Experimental results

[measured] PbTm2S4 (orthorhombic, CaFe2O4 type): unit cell = a = 11.83 Å, b = 14.1 Å, c = 3.98 Å
[measured] Ge6Sb2Te9 (trigonal): unit cell = a = 4.197 Å, c = 93.75 Å
[measured] AuCu (tP4): unit cell = a = 3.97 Å
[measured] Mn3Ga (I4/mmm, film, D0_22, on SrTiO3 (001)): unit cell = a = 3.92 Å, c = 7.08 Å
[measured] NaAlO2 (orthorhombic): unit cell = a = 5.37 Å, b = 5.21 Å, c = 7.07 Å
[measured] PrBa2Cu3O7 (film, oxygen content 7-delta): unit cell = a = 3.882 Å, b = 3.93 Å, c = 11.79 Å
[measured] Bi2Te2Se (R-3m, tetradymite type): unit cell = c = 29.774 Å
[measured] YbFe5.9Ga6.1 (I4/mmm, ThMn12 type): unit cell = a = 8.555 Å, c = 5.048 Å
[measured] KAl3Si3O11 (powder, dehydroxylated muscovite, natural muscovite heated to 980 °C): unit cell = a = 5.218 Å, b = 9.185 Å, c = 20.23 Å
[measured] Nd3AlN (cubic, nitrogen-deficient): unit cell = a = 4.91 Å
[measured] SmK(PO3)4 (type III): unit cell = a = 7.97 Å, c = 7.27 Å
[measured] ErBa2Cu3O7 (123, O7-delta): unit cell = a = 3.878 Å, b = 3.813 Å, c = 11.664 Å
[measured] K2SO4 (β): unit cell = a = 7.483 Å, b = 10.072 Å, c = 5.772 Å
[measured] Na2Mo2O7 (orthorhombic): unit cell = a = 7.164 Å, b = 11.837 Å, c = 14.714 Å
[measured] Na3Mg4FeSi8O22(OH)2 (magnesio-arfvedsonite, 298 K): unit cell = a = 9.8 Å, b = 17.83 Å, c = 5.27 Å
[measured] ZnFe4(SO4)6(OH)2(H2O)20 (zincocopiapite): unit cell = a = 7.33 Å, b = 18.72 Å, c = 7.35 Å
[measured] Sr2FeReO6 (tetragonal double perovskite): unit cell = a = 5.56 Å, c = 7.85 Å
[measured] K0.538Na0.462NbO3 (powder, orthorhombic): unit cell = a = 5.626 Å, b = 3.944 Å, c = 5.716 Å
[measured] Cr2.04Se3 (P-31c, trigonal): unit cell = a = 6.28 Å, c = 11.64 Å
[measured] Se (α-monoclinic): unit cell = a = 9.05 Å, c = 11.61 Å
[measured] Bi2Sr2CaCu2O8 (I4/mmm, 2212, oxygen content 8+delta, delta unspecified; tetragonal subcell): unit cell = a = 3.817 Å, c = 30.6 Å
[measured] Ca10(PO4)6(OH)1.98F0.02 (P63/m, apatite): unit cell = a = 9.423 Å
[measured] Ca2(BN2)Cl (orthorhombic): unit cell = c = 8.998 Å
[measured] Cr0.95Mn0.05Te (P63/mmc, NiAs type, quenched from 1000 C, single-phase by X-rays): unit cell = a = 4.03 Å, c = 6.29 Å
[measured] Lu2Co17 (P63/mmc, Th2Ni17 type): unit cell = a = 8.29 Å, c = 8.12 Å
[measured] Cs2TlFeF6 (Fm-3m, cubic elpasolite): unit cell = a = 9.222 Å
[measured] Ga1.08Bi1.8Fe0.12SbO7 (Fd-3m, pyrochlore): unit cell = a = 10.397 Å
[measured] KCaPO4 (β, phase stable above 705 C): unit cell = a = 9.74 Å, b = 7.61 Å, c = 5.48 Å
[measured] CaI2 (P-3m1, CdI2 type (C6)): unit cell = a = 4.49 Å, c = 6.97 Å
[measured] NbSe4 (α, tetragonal): unit cell = a = 28.75 Å, c = 3.836 Å
[measured] SiO2 (P6222, β): unit cell = a = 5.02 Å, c = 5.48 Å
[measured] NiO (β, trigonal): unit cell = a = 2.952 Å, c = 7.243 Å